According to lab measurements, AlCu (body-centred orthorhombic, HV0.01 load) has a Vickers hardness of 794 kgf/mm².
According to lab measurements, RbH2PO4 (I-42d, KDP structure, along a) has a Vickers hardness of 111.3 kgf/mm².
According to lab measurements, Mg0.812Sc0.188 (polycrystal, β, approximate, nominal composition, as-quenched from 963 K, trace alpha at grain boundaries) has a Vickers hardness of 90 kgf/mm².
According to lab measurements, TiN (Fm-3m, rocksalt, HV 0.03) has a Vickers hardness of 2300 kgf/mm².
According to lab measurements, CrB2 (hexagonal, HV 0.1) has a Vickers hardness of 1800 kgf/mm².
According to lab measurements, Mo (Im-3m, bcc) has a Vickers hardness of 200 kgf/mm².
According to lab measurements, Rh (fcc) has a Vickers hardness of 122 kgf/mm².
In the laboratory, B4C (amorphous, film, RF sputtered at 450 C) shows a Vickers hardness of 4800 kgf/mm².
In the laboratory, Ti shows a Vickers hardness of 230 kgf/mm².
In the laboratory, Mo2B (I4/mcm, CuAl2 type) shows a Vickers hardness of 2500 kgf/mm².
According to lab measurements, FeCoNiMn0.25Al0.25 (polycrystal, fcc, as-cast) has a Vickers hardness of 150.6 kgf/mm².
In the laboratory, Mg85Y10Cu5 (amorphous) shows a Vickers hardness of 205 kgf/mm².